Measured properties

Si (deep electron trap after Mn diffusion, for Mn) by measurement -> defect level below the conduction band 0.42 eV
Si (E-center, (-/0), for P-vacancy pair) by measurement -> defect level below the conduction band 0.45 eV
Ge (second acceptor level, substitutional, for Ag) by measurement -> defect level below the conduction band 0.29 eV
NaCl (optical ionisation threshold of F' centre (halogen vacancy with two electrons), not thermal depth, for F' center) by measurement -> defect level below the conduction band 1.2 eV
GaP (F-43m, donor, for Sn) by measurement -> defect level below the conduction band 0.072 eV
Si (charge transition (--/-), for divacancy) by measurement -> defect level below the conduction band 0.24 eV
Si (electron emission activation energy, n-type, electron-beam annealed, for phosphorus-vacancy complex) by measurement -> defect level below the conduction band 0.44 eV
Si (electron-irradiated n-type, for oxygen-vacancy pair (A-center)) by measurement -> defect level below the conduction band 0.174 eV
Si0.96Ge0.04 (film, apparent activation energy, strained n-type layer, alpha irradiated, for P-vacancy pair) by measurement -> defect level below the conduction band 0.44 eV
Si (acceptor, irradiated bulk Si, for B interstitial) by measurement -> defect level below the conduction band 0.45 eV
Si (irradiated silicon, for A center (oxygen-containing radiation defect)) by measurement -> defect level below the conduction band 0.17 eV
SiC (P63mc, 4H, acceptor, substitutional isolated vanadium, for V) by measurement -> defect level below the conduction band 0.97 eV
GaAs (double donor, EL2, for As antisite) by measurement -> defect level below the conduction band 0.76 eV
InP (semi-insulating, n-type conduction, probably Cr3+/Cr2+ acceptor, for Cr) by measurement -> defect level below the conduction band 0.39 eV
Si (acceptor, -/0 transition, for vacancy-Sb pair (E centre)) by measurement -> defect level below the conduction band 0.39 eV
Si (interstitial Ti, dilute limit, for Ti) by measurement -> defect level below the conduction band 0.22 eV